Measured properties

As measured, TiO2 ((110) face, for O2) is found to have a heat of adsorption of 18 kJ/mol. As measured, ZnO (desorption energy, coverage 0.01, for CO, 137 to 161 K) is found to have a heat of adsorption of 26 kJ/mol. Ni ((111) face, dissociative, initial, for O2) was studied experimentally, and its heat of adsorption equals 440 kJ/mol. As measured, Ag (metal-H bond energy, relative to free H atom, for H, 298 K) is found to have a heat of adsorption of 239 kJ/mol. As measured, Pd ((100) face, approximate value, for CO) is found to have a heat of adsorption of 151 kJ/mol. As measured, W ((310) face, single W adatom binding energy, derived from desorption field, for W) is found to have a heat of adsorption of 650 kJ/mol. Co (film, initial heat, for O2, 77 K) was studied experimentally, and its heat of adsorption equals 353 kJ/mol. Pd ((111) face, initial heat, low coverage, for CO) was studied experimentally, and its heat of adsorption equals 142 kJ/mol. As measured, Cr (polycrystal, zero coverage limit, for H2, 298 K) is found to have a heat of adsorption of 189 kJ/mol. Ir (polycrystal, zero coverage limit, for H2, 298 K) was studied experimentally, and its heat of adsorption equals 109 kJ/mol.